Laboratory data

[experimental] AgCl (for Co, 573 to 698 K): diffusion prefactor D0 = 2.5e-05 cm²/s
[experimental] Cr (for Fe, 1518 to 1686 K): diffusion prefactor D0 = 0.47 cm²/s
[experimental] Ti (polycrystal, β, for Ni, 1198 to 1873 K): diffusion prefactor D0 = 0.0092 cm²/s
[experimental] TaC0.975 (for W, 2403 to 2573 K): diffusion prefactor D0 = 19.2 cm²/s
[experimental] Fe (γ, for Ni, 1403 to 1653 K): diffusion prefactor D0 = 0.44 cm²/s
[experimental] Fe3Al (A2/B2, approximate composition, for Ni): diffusion prefactor D0 = 2900 cm²/s
[experimental] Nb (for C, 403 to 2613 K): diffusion prefactor D0 = 0.01 cm²/s
[experimental] PbTe (tracer, Te-rich crystals, for Pb, 823 to 973 K): diffusion prefactor D0 = 2500 cm²/s
[experimental] Al (self-diffusion, for Al): diffusion prefactor D0 = 1.71 cm²/s
[experimental] TiH0.9 (γ, for H, 297 to 339 K): diffusion prefactor D0 = 3.6e-07 cm²/s
[experimental] Pb (dilute, for Pt): diffusion prefactor D0 = 0.011 cm²/s
[experimental] Pu0.967Ga0.033 (polycrystal, δ, for Pu, 613 to 781 K): diffusion prefactor D0 = 76.4 cm²/s